Researchers measured YBa2Cu3O7 (approximate, in ab-plane, oxygen content 7-δ, for Cu-O, in the basal plane) and found that its bond length is 1.96 Å.
When SiO2 (low quartz (α-quartz), longer of two Si-O distances, for Si-O) is measured, the bond length is 1.617 Å.
Researchers measured Cs(XeOF4)3F (Pa-3, mean of terminal Xe-F bonds, for Xe-F) and found that its bond length is 1.9 Å.
When Ti2O3 (R-3c, corundum type, across shared octahedral face, for Ti-Ti, 450 K) is measured, the bond length is 2.622 Å.